Experimental results

In the laboratory, ZrC (Fm-3m, B1, 50 g load) shows a microindentation hardness of 2560 kgf/mm². According to lab measurements, Mo2B5 (50 g load, 293 K) has a microindentation hardness of 3220 kgf/mm². According to lab measurements, TiC (film, deposited at 1120 °C, 298 K) has a microindentation hardness of 4160 kgf/mm². According to lab measurements, SiO2 (amorphous, film, vapour-deposited, 10 um thick, 298 K) has a microindentation hardness of 300 kgf/mm². In the laboratory, CaWO4 (scheelite, natural mineral, mean value) shows a microindentation hardness of 348 kgf/mm². According to lab measurements, NbN (fcc, 50 g load) has a microindentation hardness of 1396 kgf/mm². According to lab measurements, Al2O3 (298 K) has a microindentation hardness of 2600 kgf/mm². According to lab measurements, WC (hexagonal, 20 g load) has a microindentation hardness of 2500 kgf/mm². According to lab measurements, MoB (tetragonal) has a microindentation hardness of 1570 kgf/mm². In the laboratory, CuGe2P3 (F-43m, zinc blende, main phase of sample with 3-5% second phase) shows a microindentation hardness of 850 kgf/mm². In the laboratory, Al0.9844Cu0.0156 (polycrystal, solid-solution grain in air-cooled alloy, composition from hardness calibration curve, 298 K) shows a microindentation hardness of 76.3 kgf/mm². In the laboratory, MoBe12 shows a microindentation hardness of 950 kgf/mm². According to lab measurements, ZrC0.65 (load 50 g) has a microindentation hardness of 1870 kgf/mm². In the laboratory, Fe3O4 (magnetite, natural mineral, mean value) shows a microindentation hardness of 560 kgf/mm². In the laboratory, TiC (cubic) shows a microindentation hardness of 3000 kgf/mm². In the laboratory, Mn (film, electrodeposited, 0.17% S in deposit) shows a microindentation hardness of 430 kgf/mm². In the laboratory, V3Si (Pm-3n) shows a microindentation hardness of 1500 kgf/mm². According to lab measurements, TiN (powder, cubic, combustion-synthesized powder) has a microindentation hardness of 1800 kgf/mm². In the laboratory, CaCO3 (calcite) shows a microindentation hardness of 110 kgf/mm². According to lab measurements, Co2Si (orthorhombic) has a microindentation hardness of 834 kgf/mm². According to lab measurements, NbGe2 (hexagonal) has a microindentation hardness of 745 kgf/mm². In the laboratory, MoSi2 shows a microindentation hardness of 1200 kgf/mm². According to lab measurements, Ti5Si3 (ceramic, hexagonal, 100 g load, hot-pressed) has a microindentation hardness of 986 kgf/mm². According to lab measurements, Bi4Ti3O12 (mean over directions) has a microindentation hardness of 313 kgf/mm². According to lab measurements, TaC has a microindentation hardness of 1599 kgf/mm². According to lab measurements, TaN (Fm-3m, δ, NaCl type, metal-deficient, nitrogen above equiatomic, combustion synthesized) has a microindentation hardness of 3200 kgf/mm². In the laboratory, ZrC (cubic) shows a microindentation hardness of 2925 kgf/mm². According to lab measurements, FeSi2 (ferdisilicite, tetragonal, average, natural mineral grains) has a microindentation hardness of 759 kgf/mm². In the laboratory, Th2S3 (ceramic, sintered, 30 g load) shows a microindentation hardness of 539 kgf/mm². According to lab measurements, Co (projected-area hardness from both Knoop diagonals, 0.98 N load, high-purity metal) has a microindentation hardness of 250 kgf/mm². According to lab measurements, InSb has a microindentation hardness of 225 kgf/mm². In the laboratory, Mn (film, electrodeposited, 0.21% S in deposit) shows a microindentation hardness of 760 kgf/mm².